Laboratory data

Ca3Al2(SiO4)3 (Ia-3d, grossular (garnet)) was studied experimentally, and its longitudinal speed of sound equals 9.31 km/s.
As measured, Na (along [111], 298 K) is found to have a longitudinal speed of sound of 3.58 km/s.
As measured, CaTiO3 (perovskite, isotropic aggregate) is found to have a longitudinal speed of sound of 8.84 km/s.
As measured, Ca0.07Ba0.23Co3.95Ni0.05Sb12 (Im-3, polycrystal, skutterudite, 96% dense, 298 K) is found to have a longitudinal speed of sound of 4.52 km/s.
As measured, W is found to have a longitudinal speed of sound of 5.319 km/s.
SiO2 (α-quartz, adiabatic, Hill average from single-crystal elastic constants, 293 K) was studied experimentally, and its longitudinal speed of sound equals 6.039 km/s.
CsBr (along [111], 293 K) was studied experimentally, and its longitudinal speed of sound equals 2.41 km/s.
(ZrO2)0.835(Y2O3)0.165 (Fm-3m, fluorite, Hill average from single-crystal constants, 298 K) was studied experimentally, and its longitudinal speed of sound equals 7.312 km/s.